- Fe3(SO4)2(OH)5(H2O)2 (R3m, at 589 nm, carphosiderite (cyprusite), natural mineral, slight Al substitution for Fe, along c): refractive index (measured) 1.72
- CaCO3 (at 3324 nm, along c): refractive index (measured) 1.4739